[experimental] GdFe10Mo2 (I4/mmm, ThMn12 type, theoretical density from lattice constants): density = 8.5176 g/cm³
[experimental] MnS (293 K): density = 4.04 g/cm³
[experimental] Sr2UO5 (P21/c, 294.65 K): density = 6.08 g/cm³
[experimental] Al (Fm-3m, fcc, printed as specific gravity): density = 2.699 g/cm³
[experimental] PbBi4Te7 (trigonal): density = 7.91 g/cm³
[experimental] K2SiF6 (Fm-3m, hieratite, K2PtCl6 type): density = 2.75 g/cm³
[experimental] In2O3 (Ia-3, cubic bixbyite): density = 7.1 g/cm³
[experimental] Pd (220 K): density = 12.049 g/cm³